GdAl1.9Ni0.1 (for Gd) | measured | effective paramagnetic moment 8.3 μB
Mn(SbF6)2 (for Mn, 298 K) | measured | effective paramagnetic moment 5.9 μB
PdF2 (P42/mnm, rutile, approximate, above 250 K, for Pd) | measured | effective paramagnetic moment 3 μB
Rb2Fe(SO4)2(H2O)6 (for Fe, 299 K) | measured | effective paramagnetic moment 5.4 μB
TbAs (Fm-3m, NaCl type, for Tb) | measured | effective paramagnetic moment 9.7 μB
Co (for Co) | measured | effective paramagnetic moment 3.1 μB
RbFeF3 (for Fe) | measured | effective paramagnetic moment 5.3 μB
Fe (fit above 1100 K, for Fe) | measured | effective paramagnetic moment 3.1 μB
Pr2(SO4)3(H2O)8 (from room-temperature susceptibility, Curie law without Weiss constant, for Pr, 298 K) | measured | effective paramagnetic moment 3.5 μB
FeS (P63/mmc, NiAs type, for Fe) | measured | effective paramagnetic moment 5.2 μB
PrRu2Ge2 (for Pr) | measured | effective paramagnetic moment 3.9 μB
NpAl2 (Fd-3m, MgCu2 type, for Np) | measured | effective paramagnetic moment 2.3 μB
Mn2Sb2O7 (pyrochlore, for Mn) | measured | effective paramagnetic moment 5.8 μB
K3Cr(NCS)6 (for Cr, 82 K) | measured | effective paramagnetic moment 3.7 μB
UAs2 (for U) | measured | effective paramagnetic moment 2.9 μB
CeCo4B (P6/mmm, CeCo4B type, for Co) | measured | effective paramagnetic moment 1.4 μB